Measured properties

composition	refractive index (lab-measured)
GaSe (at 10600 nm, in the basal plane, 293 K)	2.81
MnWO4 (at 589 nm, huebnerite, middle principal value)	2.195
CaMgSi2O6 (at 589 nm, diopside, middle principal value)	1.681
CdSe (at 1529.5 nm, hexagonal, 6mm, in the basal plane)	2.4861
ZnSO4(H2O)7 (at 589 nm, goslarite)	1.5
LiNbO3 (at 1000 nm, along c)	2.165
Na2H2P2O7(H2O)6 (at 589 nm, least principal value)	1.4599
(ZrO2)0.9(MgO)0.1 (at 633 nm, cubic)	2.178
Dy2O3 (at 589 nm, B)	2.035
Ca6(Al12Si18O60)(H2O)36 (at 589 nm, cowlesite, natural, Kuniga, Japan, least principal value)	1.505
NH4Cl (at 686 nm, α, CsCl type)	1.6326
RbMnF3 (at 589 nm)	1.478
K0.039Na0.745Ca0.216Al1.216Si2.784O8 (at 589 nm, plagioclase, heat-treated, after heat treatment, least principal value)	1.5386
AgI (at 1318 nm, β, in the basal plane, 298 K)	2.104
CaCO3(H2O)6 (at 589 nm, ikaite, approximate, middle principal value)	1.538
ZnS (polycrystal, at 4250 nm, hot-pressed)	2.2491
Al3BO6 (at 589 nm, least principal value)	1.586
MgAlBO4 (at 589 nm, sinhalite, least principal value)	1.67
SiO2 (amorphous, fused silica, visible light, 298 K)	1.47
BaMnF4 (Cmc21, at 589.3 nm, least principal value)	1.48
CdS (at 600 nm, uniaxial crystal, along c)	2.511
Cu (at 688.8 nm, 298 K)	0.21
ZnS (at 10600 nm, FLIR grade)	2.19
MgAl2O4 (Fd-3m, at 656.3 nm, spinel)	1.724
CaCO3 (powder, pigment average, visible)	1.58
NaCa5H4(AsO4)5(H2O)4 (at 589 nm, mcnearite, middle principal value)	1.562
Nd0.1Y0.9Al3(BO3)4 (at 404.7 nm, in the basal plane)	1.8067
CdSe (extrapolated to infinite wavelength)	2.42
SiC (P63mc, at 671 nm, 6H, along c)	2.6669
TiO2 (film, e-beam evaporated from TiO, 0.15 nm/s, substrate 300 C)	2.26
MnAl6Si4O17(OH)2 (P21/m, at 589 nm, davreuxite, greatest principal value)	1.692
InAs (at 1240 nm)	3.548